Experimental results

Q: What heat of adsorption has been measured for Rh (for H2)?
A: 26 kcal/mol.

Q: What heat of adsorption has been measured for Cu2O (chemisorption, low coverage, surface pre-oxidized in oxygen, for H2, 298 K)?
A: 42 kcal/mol.

Task: give the experimental result for NiO (outgassed surface, for O2).
Answer: heat of adsorption 43 kcal/mol

Q: What heat of adsorption has been measured for Ni (Fm-3m, (111) face, fcc, for NO)?
A: 25 kcal/mol.

Q: What heat of adsorption has been measured for Pd ((110) face, initial heat, for CO)?
A: 40 kcal/mol.

Q: What heat of adsorption has been measured for Ni (film, constant with coverage, immobile layer, for H2, 90 K)?
A: 22 kcal/mol.

Task: give the experimental result for Cr2O3 (chemisorption, separated from physisorption, for O2, 90 K).
Answer: heat of adsorption 25 kcal/mol

Q: What heat of adsorption has been measured for Pt (fcc, total tip surface, for N2)?
A: 9 kcal/mol.